Task: give the experimental result for P (molecular allotrope).
Answer: melting point 44.1 °C